Reported measurements

As measured, SiC (ceramic, α, pressureless-sintered dense commercial ceramic) is found to have a Young's modulus of 410 GPa.

As measured, Al2O3 (ceramic, 99.9% purity, about 99% dense) is found to have a Young's modulus of 396.6 GPa.

As measured, B (rhombohedral) is found to have a Young's modulus of 441 GPa.

As measured, C (monolayer, graphene, in the basal plane) is found to have a Young's modulus of 1000 GPa.